Laboratory data

Q: What birefringence has been measured for CaSiO3 (at 589 nm, wollastonite, maximum birefringence)?
A: 0.014.

Q: What birefringence has been measured for Tl2Mn(SO4)2(H2O)6 (at 589 nm, monoclinic Tutton's salt)?
A: 0.0223.

Q: What birefringence has been measured for Pb5(PO4)3Cl (at 589 nm, pyromorphite)?
A: 0.008.

Task: give the experimental result for YPO4 (I41/amd, at 589 nm, xenotime).
Answer: birefringence 0.095

Q: What birefringence has been measured for TiO2 (I41/amd, at 589 nm, anatase, uniaxial negative)?
A: 0.073.

Task: give the experimental result for CaMg(CO3)2 (at 589 nm, dolomite).
Answer: birefringence 0.176

Q: What birefringence has been measured for Al6Si2O13 (at 589 nm, mullite)?
A: 0.012.

Task: give the experimental result for KAlSi3O8 (at 589 nm, orthoclase, yellow natural gem).
Answer: birefringence 0.008